B₂Ir₃Th
Band gap: 0 eV

ThAl₃
Band gap: 0 eV